Laboratory data

As measured, NH4Cl (solid) is found to have a static permittivity of 6.9. CeO2 (film, mixed (111)- and (100)-oriented grains on AlGaN/GaN) was studied experimentally, and its static permittivity equals 26. PbZr0.53Ti0.47O3 (ceramic, at 1 kHz, 97% dense, 298 K) was studied experimentally, and its static permittivity equals 820. As measured, LiNbO3 (clamped, along Y+36° cut normal) is found to have a static permittivity of 39. As measured, LiNbO3 (at 100 kHz, along c) is found to have a static permittivity of 29. As measured, SnO2 (P42/mnm, rutile, along a, 298 K) is found to have a static permittivity of 12. Si (CMOS substrate, 10 ohm cm) was studied experimentally, and its static permittivity equals 12. GaSb (cubic) was studied experimentally, and its static permittivity equals 16. SiO2 (quartz, radio frequency, natural crystal, along c) was studied experimentally, and its static permittivity equals 4.3. LiTaO3 (along a) was studied experimentally, and its static permittivity equals 52. As measured, K0.45Na0.55NbO3 (ceramic, eps11, perpendicular to poling, constant stress (free), 298 K) is found to have a static permittivity of 290. Ba2NaNb5O15 (unclamped, along b) was studied experimentally, and its static permittivity equals 242. Al2O3 (ceramic, 99.5% alumina, at 10 GHz) was studied experimentally, and its static permittivity equals 9.5. Al2O3 (ceramic, at 25 GHz, 298 K) was studied experimentally, and its static permittivity equals 9.4. NH4Cl (solid, 298 K) was studied experimentally, and its static permittivity equals 6.8. Pb(Zr0.53Ti0.47)O3 (film, effective thin-film value, clamped, through thickness) was studied experimentally, and its static permittivity equals 940.